Measured properties

According to lab measurements, BaF2 (film, evaporated film, approximate value) has a refractive index of 1.48.

According to lab measurements, Sb2S3 (film, at 550 nm) has a refractive index of 3.

According to lab measurements, Mg2(CO3)(HBO3)(H2O)5 (at 589 nm, canavesite, single value) has a refractive index of 1.494.

According to lab measurements, AlN (film, at 632.8 nm, as-deposited by reactive sputtering, contains oxygen impurity) has a refractive index of 1.98.

In the laboratory, BaO (Fm-3m, at 589 nm, rock-salt) shows a refractive index of 1.98.

In the laboratory, CaF2 (at 656.2 nm, synthetic, 308 K) shows a refractive index of 1.4323.

According to lab measurements, CdHg(SCN)4 (at 633 nm, in the basal plane, 300 K) has a refractive index of 1.97.

In the laboratory, SiO2 (at 52219 nm, quartz, along c, 298 K) shows a refractive index of 2.2502.

According to lab measurements, Fe3(OH)3(PO4)2(H2O)5 (at 589 nm, middle principal value) has a refractive index of 1.675.

In the laboratory, As2Se3 (amorphous, at 24690 nm) shows a refractive index of 2.7.

According to lab measurements, SiO2 (at 185.2 nm, quartz, in the basal plane, 291 K) has a refractive index of 1.6759.

In the laboratory, PbAl3(PO4)2(OH)5(H2O) (R-3m, at 589 nm, plumbogummite, along c) shows a refractive index of 1.675.

According to lab measurements, LaF3 (at 1064 nm, in the basal plane) has a refractive index of 1.6.

In the laboratory, CdTe (F-43m, at 600 nm, zincblende) shows a refractive index of 3.

In the laboratory, MgO (at 60 nm) shows a refractive index of 0.659.

In the laboratory, CaS2O3(H2O)6 (P-1, at 589 nm, triclinic, least principal value) shows a refractive index of 1.545.

According to lab measurements, MgF2 (at 3800 nm, in the basal plane) has a refractive index of 1.356.

In the laboratory, Al2O3 (at 3000 nm, crystalline) shows a refractive index of 1.71.

According to lab measurements, In0.47Ga0.53As has a refractive index of 3.56.

In the laboratory, TiO2 (P42/mnm, powder, at 589 nm, rutile, average index) shows a refractive index of 2.76.

According to lab measurements, ZnTe (F-43m, film, at 2000 nm, zinc blende, nanocrystalline, evaporated) has a refractive index of 3.03.

In the laboratory, PbClF (at 589 nm, matlockite, greatest principal value) shows a refractive index of 2.145.

In the laboratory, CaAl3(PO4)2(OH)5(H2O) (at 589 nm, triclinic dimorph of crandallite, least principal value) shows a refractive index of 1.602.

According to lab measurements, MnS2 (at 852 nm) has a refractive index of 2.634.